Experimental results

- Ru11B8: microindentation hardness (lab-measured) 1310 kgf/mm²
- ZrC (before irradiation): microindentation hardness (lab-measured) 2050 kgf/mm²
- CuSbS2 (chalcostibite, natural mineral, mean value): microindentation hardness (lab-measured) 276 kgf/mm²
- HfSi2 (rhombic, 50 gf load): microindentation hardness (lab-measured) 930 kgf/mm²